MnTa3S6 is a metallic conductor, and has no band gap.

How wide is the band gap in BaCdGeS4? It's approximately 2.58 eV.

Gd4GaSbS9 is characterized by a band gap of approximately 2.41 eV.

Cd4GeS6 is a semiconductor. Its band gap is about 2.52 eV.